Values from experiment

Gd0.2Ce0.8O1.9 (ceramic, total conductivity in nitrogen, sintered at 1450 C, for O) was studied experimentally, and its activation energy of ionic conduction equals 0.78 eV.
TlCl (from fit of sigma times T, 508 to 603 K) was studied experimentally, and its activation energy of ionic conduction equals 0.76 eV.
Al2O3 (R-3c, α (corundum), in the basal plane) was studied experimentally, and its activation energy of ionic conduction equals 4.4 eV.
LiF (extrinsic, low-temperature range) was studied experimentally, and its activation energy of ionic conduction equals 0.65 eV.
As measured, Zr0.85Ca0.15O1.85 (cubic fluorite, extrinsic, intermediate temperatures, for O, 823 to 1473 K) is found to have an activation energy of ionic conduction of 1.3 eV.
LiNbO3 (protonic, congruent, undoped, for H) was studied experimentally, and its activation energy of ionic conduction equals 1.2 eV.
As measured, SiO2 (quartz, extrinsic, impurity ions Na, K and Li, in the basal plane) is found to have an activation energy of ionic conduction of 1.3 eV.
As measured, LiF (from sigma*T fit, high-temperature region, 833 to 1023 K) is found to have an activation energy of ionic conduction of 2 eV.
Li0.375Sr0.4375Hf0.25Ta0.75O3 (ceramic, perovskite, for Li, 298 to 430 K) was studied experimentally, and its activation energy of ionic conduction equals 0.39 eV.
Ce0.8Ca0.2O1.8 (ceramic, total conductivity in air, oxygen content nominal, for O, 623 to 873 K) was studied experimentally, and its activation energy of ionic conduction equals 0.85 eV.
As measured, Cu2Se (superionic, for Cu) is found to have an activation energy of ionic conduction of 0.15 eV.
As measured, Pb0.91Y0.09SnF4.09 (polycrystal, above the inflection at 435-475 K, from σT Arrhenius plot, for F) is found to have an activation energy of ionic conduction of 0.3 eV.